Reported measurements

[measured] Pb5(VO4)3Cl (P63/m, at 589 nm, vanadinite, in the basal plane): refractive index = 2.35
[measured] K2Cu(SO4)2(H2O)6 (at 434 nm, greatest principal value): refractive index = 1.5134
[measured] CdTe (mid-infrared): refractive index = 2.6
[measured] ZrO2 (amorphous, film, deposited at room temperature): refractive index = 1.67
[measured] NaNO3 (at 656 nm, along c, 298 K): refractive index = 1.3347
[measured] Nb (at 622 nm, bulk sample): refractive index = 2.52
[measured] K2Fe(SO4)2(H2O)4 (C2/m, at 589 nm, mereiterite, middle principal value): refractive index = 1.501
[measured] CaTeO2(CO3) (Pbca, at 589 nm, mroseite, least principal value): refractive index = 1.79
[measured] Pb5(GeO4)(VO4)2 (at 633 nm, along [010]): refractive index = 2.281
[measured] CaCO3 (powder, chalk, average index): refractive index = 1.58
[measured] Al5(CO3)(OH)13(H2O)5 (at 589 nm, scarbroite, mean index): refractive index = 1.509
[measured] Fe2O3 (at 671 nm, hematite, in the basal plane): refractive index = 2.988
[measured] CaNdAlO4 (at 589 nm, greatest principal value): refractive index = 1.9867
[measured] Si (Fd-3m, diamond, at band-gap photon energy, 298 K): refractive index = 3.5
[measured] HgS (at 600 nm, along c): refractive index = 3.2
[measured] AgGaS2 (at 5300 nm, in the basal plane): refractive index = 2.383
[measured] Pt (film, at 630 nm, electrolytically deposited): refractive index = 2.48
[measured] (NH4)2Mg(SO4)2(H2O)6 (P21/c, at 589 nm, boussingaultite, natural crystals, middle principal value): refractive index = 1.472
[measured] Ag (film, at 1100 nm, typical value for PVD metal): refractive index = 0.16
[measured] K2La(NO3)5(H2O)2 (at 1050 nm, least principal value): refractive index = 1.4857
[measured] Ag2SO4(NH3)4 (P-421c, along c, 293 K): refractive index = 1.6899
[measured] Al(OH)Si2O5(H2O)2 (at 589 nm, middle principal value): refractive index = 1.565
[measured] HIO3 (at 600 nm, α, least principal value): refractive index = 1.8409
[measured] Ca1.65Na0.35Mg0.65Al0.35Si2O7 (at 589 nm, melilite, ordinary and extraordinary indices equal): refractive index = 1.625